Values from experiment

KNa2B3Si12O30 (P6/mcc, poudretteite, calculated from X-ray cell) by measurement -> density 2.5 g/cm³
Sm2SiO4Se (orthorhombic, calculated from X-ray cell) by measurement -> density 6.6 g/cm³
K2S5 by measurement -> density 2.1 g/cm³
CaAl2Si2O8(H2O)2 (C2/c, partheite, natural, Turkey) by measurement -> density 2.4 g/cm³
VOSb2O4 (C2/c, stibivanite-2M, calculated from X-ray cell) by measurement -> density 5.3 g/cm³
ZnS (theoretical density) by measurement -> density 4.1 g/cm³
Eu2CuS3 (orthorhombic) by measurement -> density 5.8 g/cm³
YVO4 (Nd-doped, 1.0 at.%) by measurement -> density 4.2 g/cm³
Cu6Hg3Sb4S12 (gruzdevite, calculated from X-ray cell) by measurement -> density 5.9 g/cm³
(NH4)2CuCl4(H2O)2 (tetragonal) by measurement -> density 2 g/cm³
Pb5Bi2Te2S6 (hitachiite, trigonal, calculated from X-ray cell) by measurement -> density 7.5 g/cm³
Hg3Bi2S2Cl8 (monoclinic, calculated from X-ray cell) by measurement -> density 5.7 g/cm³